Values from experiment

| compound | Curie-Weiss temperature [K], experimental |
|---|---|
| Fe2(SO4)3 (monoclinic, fit above 60 K) | -82 |
| HoCoO3 (powder, fit above 650 K) | -176 |
| Ho0.6Gd0.4Al2 | 90 |
| TbMn2Ge2 | 100 |
| CsMnI3 (Curie-Weiss fit above 195 K) | -165 |
| CuCl2 | -52 |
| GdRh3 | 53 |
| NdFe4As12 (Im-3, filled skutterudite) | -35 |
| Ho3Rh2 (polycrystal, Y3Rh2 type) | 11 |
| MnAl2O4 (Fd-3m, spinel) | -150 |
| CoF2(H2O)4 (77 to 323 K) | -28 |
| GdGa2 (P6/mmm, AlB2 type) | -24 |
| DyAl2 (Fd-3m, C15) | 64 |
| SnCo2O4 (Fd-3m, polycrystal, inverse spinel, extrapolated from linear high-temperature region) | -145 |
| Cr11Ge19 | 55 |
| Ce2In3 (fit above about 73 K) | -8 |